Laboratory data

Researchers measured CaSe (mean of vapour-pressure and calorimetric results, 298.15 K) and found that its formation enthalpy is -414 kJ/mol.
Researchers measured Sb4O6 (solid I, 298 K) and found that its formation enthalpy is -1420 kJ/mol.
When BaSO4 (298.15 K) is measured, the formation enthalpy is -1460 kJ/mol.
When AlI3 (298 K) is measured, the formation enthalpy is -309 kJ/mol.
Researchers measured Ca(H2PO4)2(H2O) (298 K) and found that its formation enthalpy is -3410 kJ/mol.
When MgSiO3 (low clinoenstatite, 298 K) is measured, the formation enthalpy is -1550 kJ/mol.
Researchers measured MnCl2(H2O)4 (298 K) and found that its formation enthalpy is -1690 kJ/mol.
When CoPt (ordered) is measured, the formation enthalpy is -27 kJ/mol.
Researchers measured Th(SO4)2 (298 K) and found that its formation enthalpy is -2540 kJ/mol.
Researchers measured BaSiO3 and found that its formation enthalpy is -1610 kJ/mol.
When RbBO2 (298 K) is measured, the formation enthalpy is -971 kJ/mol.
When B2O3 (298 K) is measured, the formation enthalpy is -1270 kJ/mol.
Researchers measured FeF2 (tetragonal, 298 K) and found that its formation enthalpy is -707 kJ/mol.
When S (monoclinic, 298 K) is measured, the formation enthalpy is 0.42 kJ/mol.
Researchers measured CrF2 (P21/c, 298 K) and found that its formation enthalpy is -778 kJ/mol.
Researchers measured KIO4 (298 K) and found that its formation enthalpy is -461 kJ/mol.
When HgCl2 (298.15 K) is measured, the formation enthalpy is -224 kJ/mol.
Researchers measured WBr2O2 and found that its formation enthalpy is -710 kJ/mol.
Researchers measured Ca4Al2(OH)14(H2O)6 (298 K) and found that its formation enthalpy is -8320 kJ/mol.
Researchers measured Cu2GeS3 (298 K) and found that its formation enthalpy is -226 kJ/mol.
Researchers measured ZnCO3 (298 K) and found that its formation enthalpy is -813 kJ/mol.
Researchers measured CuN3 and found that its formation enthalpy is 279 kJ/mol.
When Ni5As2 (298.15 K) is measured, the formation enthalpy is -251 kJ/mol.
Researchers measured Na2O (298 K) and found that its formation enthalpy is -431 kJ/mol.
When KO2 (298 K) is measured, the formation enthalpy is -280 kJ/mol.
When MnCl2 (298 K) is measured, the formation enthalpy is -473 kJ/mol.
When CuBr2 (298 K) is measured, the formation enthalpy is -141 kJ/mol.
When Hg2(N3)2 is measured, the formation enthalpy is 593 kJ/mol.
When FeSi (298 K) is measured, the formation enthalpy is -79 kJ/mol.
Researchers measured PCl5 (298 K) and found that its formation enthalpy is -463 kJ/mol.
Researchers measured FeCr2S4 (daubreelite, 298.15 K) and found that its formation enthalpy is -567 kJ/mol.
Researchers measured Nb2O5 (monoclinic, 298 K) and found that its formation enthalpy is -1900 kJ/mol.